Values from experiment

Task: give the experimental result for H2SO4(H2O).
Answer: heat of fusion 4.63 kcal/mol

Q: What heat of fusion has been measured for NaCl?
A: 7.22 kcal/mol.

Q: What heat of fusion has been measured for Sn (white)?
A: 1.74 kcal/mol.

Q: What heat of fusion has been measured for Mn (SOL-D)?
A: 2.882 kcal/mol.

Task: give the experimental result for Eu.
Answer: heat of fusion 2.2 kcal/mol

Task: give the experimental result for Tl2Te.
Answer: heat of fusion 5.6 kcal/mol

Task: give the experimental result for GeTe (Fm-3m, galenite).
Answer: heat of fusion 11.3 kcal/mol

Q: What heat of fusion has been measured for BiCl3?
A: 5.65 kcal/mol.

Q: What heat of fusion has been measured for BaI2?
A: 6.35 kcal/mol.

Q: What heat of fusion has been measured for Si (Fd-3m, diamond (A4))?
A: 11.95 kcal/mol.

Q: What heat of fusion has been measured for TlI?
A: 3.52 kcal/mol.

Q: What heat of fusion has been measured for K2S?
A: 3.86 kcal/mol.

Q: What heat of fusion has been measured for BiF3?
A: 5.16 kcal/mol.

Q: What heat of fusion has been measured for H3PO4?
A: 3.1 kcal/mol.

Task: give the experimental result for OsF6 (cubic).
Answer: heat of fusion 1.76 kcal/mol

Q: What heat of fusion has been measured for NaCN (I)?
A: 4 kcal/mol.